Reported measurements

Measurements on FeCO3 (siderite, 298 K) yield a standard entropy of 92.9 J/(mol K).
By experiment, one obtains for Na (298 K) a standard entropy of 51.47 J/(mol K).
Measurements on MgB2 (298 K) yield a standard entropy of 33.95 J/(mol K).
Measurements on TiS2 (298.15 K) yield a standard entropy of 78.21 J/(mol K).
By experiment, one obtains for Rb2S (cubic, 298 K) a standard entropy of 134 J/(mol K).
Measurements on Se (α, 298 K) yield a standard entropy of 41.966 J/(mol K).
By experiment, one obtains for Sn (Fd-3m, grey, 298 K) a standard entropy of 44.1 J/(mol K).
Measurements on CaB2O4 (298 K) yield a standard entropy of 105.02 J/(mol K).
By experiment, one obtains for MgSiO3 (P21/c, low-clinoenstatite, 298 K) a standard entropy of 67.86 J/(mol K).
By experiment, one obtains for Ag (fcc, 298 K) a standard entropy of 42.7 J/(mol K).
By experiment, one obtains for Ga2S3 (298 K) a standard entropy of 139.8 J/(mol K).
By experiment, one obtains for Ba(IO3)2(H2O) (C2/c, 298 K) a standard entropy of 297 J/(mol K).
Measurements on HgF (tetragonal, 298 K) yield a standard entropy of 80.3 J/(mol K).
By experiment, one obtains for Sn(OH)2 (amorphous) a standard entropy of 155 J/(mol K).
Measurements on Ag2Se yield a standard entropy of 150.78 J/(mol K).
By experiment, one obtains for AgIO3 a standard entropy of 149.44 J/(mol K).